{"formula": "LuGa3 (Grüneisen-Bloch fit to resistivity, resistivity)", "source": "lab-measured", "Debye temperature [K]": 187}